Reported measurements

In the laboratory, Nb3Al shows a superconducting temperature of 19 K. In the laboratory, SmMo6Se8 (R-3, Chevrel phase, rhombohedral) shows a superconducting temperature of 6.6 K. According to lab measurements, Ti70Nb15Ta15 (polycrystal, cold drawn 99.93%, aged 1 h at 400 C) has a superconducting temperature of 7.82 K. According to lab measurements, Bi2Sr2CaCu2O8 (orthorhombic) has a superconducting temperature of 89 K. In the laboratory, LaFeAsO0.943F0.057 (polycrystal) shows a superconducting temperature of 25 K. In the laboratory, C4CsBi0.55 (α, stage 1) shows a superconducting temperature of 4.05 K. In the laboratory, PRuZr (Co2Si type) shows a superconducting temperature of 3.46 K. In the laboratory, Zn (P63/mmc, hcp) shows a superconducting temperature of 0.84 K. In the laboratory, YBa2Cu3O7 (film, MOCVD film) shows a superconducting temperature of 92 K. According to lab measurements, Tl2Ba2Ca2Cu3O10 (Tl-2223, tetragonal, approximate value) has a superconducting temperature of 125 K. In the laboratory, Bi2Sr2CaCu2O8 (oxygen content 8+delta) shows a superconducting temperature of 88.5 K. In the laboratory, YBa2Cu3O7 (onset; nominal O7) shows a superconducting temperature of 93 K. In the laboratory, CeCoIn5 (in 10.1 T magnetic field parallel to a, approximate; not the zero-field value) shows a superconducting temperature of 0.7 K. According to lab measurements, CaLaBa(Cu0.93Fe0.07)3O7 (P4/mmm, polycrystal, tetragonal, fresh sample) has a superconducting temperature of 39 K. In the laboratory, RuSr2GdCu2O8 (P4/mmm, polycrystal, approximate resistive onset, zero field; zero resistance only near 30 K) shows a superconducting temperature of 50 K. In the laboratory, LuOsB2 (LuRuB2 type, oP16) shows a superconducting temperature of 2.66 K.